Laboratory data

According to lab measurements, Nb2O5 has an electron mobility of 0.2 cm²/(V s).